formula & method & refractive index \\
\hline
Mg6Si4O10(OH)8 (C2/m, at 589 nm, antigorite, least principal value) & experiment & 1.56 \\
Co3(AsO4)2(H2O)8 (C2/m, at 589 nm, erythrite, natural mineral, least principal value) & experiment & 1.629 \\
Ho2O3 (at 589 nm, B-type) & experiment & 2.03 \\
AlPO4 (at 589 nm, berlinite, along c) & experiment & 1.53 \\